Values from experiment

According to lab measurements, Fe3C (α, 298 K) has a formation enthalpy of 24.18 kJ/mol.